According to lab measurements, Mg0.05Fe1.03Mn0.92SiO4 (Pnma, olivine, mean Si-O distance, for Si-O, 297 K) has a bond length of 1.636 Å.

According to lab measurements, RbBe2F5 (mean of 6 distances, for Rb-F) has a bond length of 2.91 Å.

In the laboratory, P (white, within P4 molecules, for P-P) shows a bond length of 2.21 Å.

According to lab measurements, Ca (P63/mmc, β, hcp, for Ca-Ca) has a bond length of 3.98 Å.

In the laboratory, C (P63mc, graphite, hexagonal, for C-C) shows a bond length of 1.421 Å.

In the laboratory, CaC2 (CaC2 IV, cubic, for C-C) shows a bond length of 1.2 Å.

According to lab measurements, Cu (derived from lattice constant, for Cu-Cu) has a bond length of 2.556 Å.

In the laboratory, USi (for U-U) shows a bond length of 3.62 Å.

According to lab measurements, Cs2Cu(SO4)2(H2O)6 (Tutton salt, Cu-O(9), shortest bond, for Cu-O, 298 K) has a bond length of 1.966 Å.

According to lab measurements, MgSiO3 (enstatite, mean over M(1) octahedron, for Mg-O) has a bond length of 2.07 Å.

According to lab measurements, Ba8Pt4Er3O17.5 (Pm-3m, square-planar Pt(II), for Pt-O) has a bond length of 1.976 Å.

According to lab measurements, ClF2SbF6 (one of two bonds in ClF2+, for Cl-F) has a bond length of 1.57 Å.

In the laboratory, NbO2 (I41/a, low-temperature tetragonal (distorted rutile), Nb(2)-O(2'), for Nb-O) shows a bond length of 2.11 Å.

In the laboratory, CoAsS (Pca21, cobaltite, for As-S) shows a bond length of 2.292 Å.

According to lab measurements, NaBSi3O8 (reedmergnerite, shortest cation-oxygen distance, for Na-O) has a bond length of 2.38 Å.

According to lab measurements, La (hcp, for La-La) has a bond length of 3.71 Å.

In the laboratory, Mn9(OH)9(H2O)2(AsO3)(AsO4)2 (Pnma, synadelphite, shortest at Mn(5) site, for Mn-O) shows a bond length of 2.08 Å.

According to lab measurements, SnO2 (cassiterite, mean of six cation-oxygen distances in octahedral site, for Sn-O) has a bond length of 2.053 Å.

In the laboratory, CuEu2S3 (Pnma, Eu(III) site, shortest, for Eu-S) shows a bond length of 2.751 Å.

According to lab measurements, Mg3Al2Si3O12 (pyrope, mean over octahedral site, for Al-O) has a bond length of 1.887 Å.

According to lab measurements, AcOF (CaF2 type, for Ac-(O,F)) has a bond length of 2.573 Å.

According to lab measurements, Sb2O3 (valentinite, for Sb-O) has a bond length of 2.01 Å.

According to lab measurements, YCrB4 (Pbam, YCrB4 type, for Y-B) has a bond length of 2.59 Å.

According to lab measurements, Ta (Im-3m, bcc, for Ta-Ta, 298 K) has a bond length of 2.8606 Å.

In the laboratory, Se (P21/c, γ-Se8 (monoclinic), average within ring, for Se-Se, 293 K) shows a bond length of 2.334 Å.

According to lab measurements, B(OH)3 (P-1, sassolite, O3-H3 bond, H located by x-rays, for O-H) has a bond length of 0.91 Å.

According to lab measurements, CuCl (for Cu-Cl) has a bond length of 2.34 Å.

According to lab measurements, MgNi2 (P63/mmc, MgNi2 type, for Mg-Ni) has a bond length of 2.82 Å.

According to lab measurements, K2ReCl6 (Fm-3m, K2PtCl6 type, for Re-Cl) has a bond length of 2.37 Å.

In the laboratory, Cu2O (cuprite, for Cu-O) shows a bond length of 1.85 Å.

According to lab measurements, K3IO5 (P4/ncc, powder, four of the five I-O bonds, for I-O) has a bond length of 1.77 Å.

In the laboratory, SeOF2NbF5 (Pnma, orthorhombic, for Nb-F) shows a bond length of 1.85 Å.